Measured properties

[measured] CuO (longer of two Cu-O distances, for Cu-O): bond length = 2 Å
[measured] K2Se (Fm-3m, anti-fluorite, for K-Se): bond length = 3.3 Å